{"formula": "Ge (for Ge)", "source": "measured", "activation energy of diffusion [eV]": 3.23}
{"formula": "Cd (hcp, for Cd, in the basal plane)", "source": "measured", "activation energy of diffusion [eV]": 0.85}
{"formula": "KBr (intrinsic range, for K)", "source": "measured", "activation energy of diffusion [eV]": 1.94}
{"formula": "InAs (for As)", "source": "measured", "activation energy of diffusion [eV]": 4.5}
{"formula": "ZnS (below 1213 K, for Zn)", "source": "measured", "activation energy of diffusion [eV]": 1.52}
{"formula": "Au (at 0.77-0.95 of melting point, for Cu)", "source": "measured", "activation energy of diffusion [eV]": 1.76}
{"formula": "Ag2HgI4 (polycrystal, α, for Hg, 323 to 433 K)", "source": "measured", "activation energy of diffusion [eV]": 0.89}
{"formula": "BeO (polycrystal, representative bulk value, not impurity controlled, for Be)", "source": "measured", "activation energy of diffusion [eV]": 4}
{"formula": "Pb0.916Sn0.084 (for Ag)", "source": "measured", "activation energy of diffusion [eV]": 0.58}
{"formula": "GaAs (for Cu, 373 to 773 K)", "source": "measured", "activation energy of diffusion [eV]": 0.53}
{"formula": "Nb (bcc, dilute limit, lowest of three temperature ranges, for H)", "source": "measured", "activation energy of diffusion [eV]": 0.068}
{"formula": "ZnS (for S, 873 to 1073 K)", "source": "measured", "activation energy of diffusion [eV]": 3.15}
{"formula": "Fe (Im-3m, ferrite (bcc), for C, 203 to 673 K)", "source": "measured", "activation energy of diffusion [eV]": 0.87162}
{"formula": "KBr (anion diffusion via vacancy pairs only, from fit to tracer diffusion in divalent-doped crystals, for Br)", "source": "measured", "activation energy of diffusion [eV]": 2.6}
{"formula": "Fe (about 0.015 wt% C, for C, 238 to 373 K)", "source": "measured", "activation energy of diffusion [eV]": 0.85861}
{"formula": "SnO2 (ceramic, oxygen pressure 1 atm, for Sn, 1253 to 1653 K)", "source": "measured", "activation energy of diffusion [eV]": 5.14}
{"formula": "InSb (for Co, 693 to 773 K)", "source": "measured", "activation energy of diffusion [eV]": 0.39}
{"formula": "Cu (fcc, volume self-diffusion, for Cu)", "source": "measured", "activation energy of diffusion [eV]": 2.16}
{"formula": "Si (above 1000 C, for Ge)", "source": "measured", "activation energy of diffusion [eV]": 4.97}
{"formula": "AlAs (for Ga, 1123 to 1373 K)", "source": "measured", "activation energy of diffusion [eV]": 3.6}
{"formula": "Si (vacancy-assisted, for Si, 1473 K)", "source": "measured", "activation energy of diffusion [eV]": 5}
{"formula": "Ta (bcc, mean of literature values, for C)", "source": "measured", "activation energy of diffusion [eV]": 1.8}
{"formula": "Si (intrinsic, for B)", "source": "measured", "activation energy of diffusion [eV]": 3.81}
{"formula": "Si (for P, 1223 to 1423 K)", "source": "measured", "activation energy of diffusion [eV]": 3.61}
{"formula": "Be (for Al, 1068 to 1356 K)", "source": "measured", "activation energy of diffusion [eV]": 1.7432}
{"formula": "Mg2SiO4 (olivine, for Ni, 1523 to 1723 K)", "source": "measured", "activation energy of diffusion [eV]": 4.29}
{"formula": "V (Im-3m, bcc, from Snoek relaxation time, dilute interstitial solute, for O)", "source": "measured", "activation energy of diffusion [eV]": 1.29}
{"formula": "Be (combined ion backscattering and 64Cu tracer data, for Cu, along c, 693 to 1273 K)", "source": "measured", "activation energy of diffusion [eV]": 2.05}
{"formula": "Ag (for Ge, 943 to 1123 K)", "source": "measured", "activation energy of diffusion [eV]": 1.58}
{"formula": "Pd (bulk self-diffusion, for Pd)", "source": "measured", "activation energy of diffusion [eV]": 2.77}
{"formula": "Ge (dislocation density below 3000 cm^-2, for Si)", "source": "measured", "activation energy of diffusion [eV]": 3.47}
{"formula": "Fe (for P, 1223 to 1313 K)", "source": "measured", "activation energy of diffusion [eV]": 1.9991}